Measurements on TaSi2 (P6222, CrSi2 type, hexagonal) yield a unit cell of a = 4.782 Å, c = 6.569 Å. By experiment, one obtains for Mn (α, complex cubic (58 atoms)) a unit cell of a = 8.914 Å. Measurements on Sr3SiO5 (P4/ncc) yield a unit cell of a = 6.934 Å, c = 10.72 Å. Measurements on CePO4 (hexagonal) yield a unit cell of a = 7.07 Å, c = 6.45 Å. Measurements on Ba(Ca0.5Te0.5)O3 (perovskite, (NH4)3FeF6 type) yield a unit cell of a = 8.393 Å. Measurements on Pd3Sn (cubic (fcc)) yield a unit cell of a = 3.97 Å. Measurements on Ba4LiNb3O12 (P63mc, 8H perovskite) yield a unit cell of a = 5.803 Å, c = 19.076 Å. By experiment, one obtains for Gd3Sc2Ga3O12 (garnet, Cr-doped) a unit cell of a = 12.55 Å. Measurements on MnCl2(H2O)2 (monoclinic, CoCl2·2H2O type, 298 K) yield a unit cell of b = 8.8 Å. By experiment, one obtains for Pr2Fe2S5 (orthorhombic) a unit cell of a = 3.907 Å, b = 16.18 Å, c = 11.11 Å. By experiment, one obtains for ErCoO3 (powder, orthorhombic perovskite, Pbnm, 600 K) a unit cell of a = 5.147 Å, b = 5.438 Å, c = 7.381 Å. Measurements on (NH4)2Mo3O10 yield a unit cell of a = 13.182 Å, b = 7.589 Å, c = 9.286 Å. By experiment, one obtains for Mn (α, cI58, 298 K) a unit cell of a = 8.922 Å. By experiment, one obtains for BaFe12O19 (P63/mmc, film, 500 nm film annealed 240 min) a unit cell of a = 5.857 Å, c = 23.075 Å. Measurements on SrCo0.5Al0.3Fe0.2O2.45 (Pm-3m, ceramic, cubic perovskite, vacuum quenched) yield a unit cell of a = 3.91 Å. By experiment, one obtains for SrF2 (Fm-3m, fluorite) a unit cell of a = 5.799 Å. By experiment, one obtains for MgDy6Ge2S14 (hexagonal) a unit cell of a = 9.77 Å, c = 5.768 Å. By experiment, one obtains for Cu0.5Co0.5Fe1.99La0.01O4 (Fd-3m, powder, spinel) a unit cell of a = 8.39 Å. Measurements on YH3 (hexagonal (hcp metal sublattice)) yield a unit cell of a = 3.67 Å, c = 6.62 Å. By experiment, one obtains for Ni50Mn34Fe3In13 (6M martensite, 110 K) a unit cell of a = 4.395 Å, b = 5.622 Å, c = 25.824 Å. Measurements on SrO yield a unit cell of a = 5.16 Å. By experiment, one obtains for CaAl2Si2O8 (anorthite, triclinic) a unit cell of a = 8.175 Å, b = 12.87 Å, c = 14.17 Å. By experiment, one obtains for Na2Ni3(OH)2(PO4)2 a unit cell of a = 14.259 Å, b = 5.695 Å, c = 4.933 Å. By experiment, one obtains for Cu5ErS4 (hexagonal Cu5RTe4 type) a unit cell of a = 11.63 Å, c = 6.44 Å.